{"formula": "Mo (purity at least 99.9%, 80 K)", "source": "measured", "thermal conductivity [W/(cm K)]": 2.1}
{"formula": "Co0.46Zn0.23Fe2.31O4 (formula from metal weight percentages, zero field, along [5-34], 4.36 K)", "source": "measured", "thermal conductivity [W/(cm K)]": 0.002}
{"formula": "CrSi (polycrystal, 573 K)", "source": "measured", "thermal conductivity [W/(cm K)]": 0.13}
{"formula": "Li0.03Mn0.97Se (p-type thermoelectric material, 573 K)", "source": "measured", "thermal conductivity [W/(cm K)]": 0.017}
{"formula": "Au (99.999+% pure, 300 K)", "source": "measured", "thermal conductivity [W/(cm K)]": 3.1}
{"formula": "MnTe2 (ceramic, sintered, 90% dense, 298 K)", "source": "measured", "thermal conductivity [W/(cm K)]": 0.016}
{"formula": "CrSi2 (1000 K)", "source": "measured", "thermal conductivity [W/(cm K)]": 0.042}
{"formula": "KH2PO4 (along c, 90 K)", "source": "measured", "thermal conductivity [W/(cm K)]": 0.045}